Researchers measured Sr0.5Ba0.5Nb2O6 and found that its density is 5.2 g/cm³. When KAlSi3O8 (orthoclase, 298 K) is measured, the density is 2.56 g/cm³. When Zr3Si2 (tetragonal, theoretical density) is measured, the density is 5.9 g/cm³. When Cu2O is measured, the density is 5.9 g/cm³.